Values from experiment

- Pt: Grüneisen parameter (experimental) 2.54
- Co (derived from tabulated expansion, bulk modulus, density and specific heat): Grüneisen parameter (experimental) 2.271
- Ca (approximate, 298 K): Grüneisen parameter (experimental) 1.1
- Bi (from measured expansion, compressibility, heat capacity, 298 K): Grüneisen parameter (experimental) 1.14
- NaCl (550 K): Grüneisen parameter (experimental) 1.6851
- Fe3O4 (at normal volume (V/V0 = 1)): Grüneisen parameter (experimental) 1.4
- Zn2SiO4 (willemite, high-temperature limit): Grüneisen parameter (experimental) 0.52
- Mg2SiO4 (olivine, Hill average of single-crystal constants, 298 K): Grüneisen parameter (experimental) 1.253
- SrO: Grüneisen parameter (experimental) 1.74
- Sr: Grüneisen parameter (experimental) 0.93
- CaO (1200 K): Grüneisen parameter (experimental) 1.35
- Pb (heat capacity taken from Debye model, 298 K): Grüneisen parameter (experimental) 3.06
- Be (P63/mmc, hcp, 293 K): Grüneisen parameter (experimental) 1
- Al2O3 (R-3c, α-Al2O3, 300 K): Grüneisen parameter (experimental) 1.264
- PbF2 (Fm-3m, fluorite): Grüneisen parameter (experimental) 2.08
- NaCl (Fm-3m, rock salt, from expansion, bulk modulus and heat capacity, 293 K): Grüneisen parameter (experimental) 1.507
- Pd (Fm-3m, fcc, low-temperature limit, electronic): Grüneisen parameter (experimental) 2.2
- NaCl (Fm-3m, rock salt, from measured expansion, bulk modulus and heat capacity, 295 K): Grüneisen parameter (experimental) 1.571
- Mg (293 K): Grüneisen parameter (experimental) 1.46
- MgAl2O4 (Fd-3m, spinel, natural spinel disordered by heat treatment, 298 K): Grüneisen parameter (experimental) 1.43
- CuFeS2 (I-42d, chalcopyrite, 298 K): Grüneisen parameter (experimental) 0.98
- NaCN (Fm-3m, cubic, NaCl type (NaCN I), 313 K): Grüneisen parameter (experimental) 1.5
- Zr (hexagonal, anisotropic component, strain parallel to c, along c, 300 K): Grüneisen parameter (experimental) 1.03
- Co: Grüneisen parameter (experimental) 1.93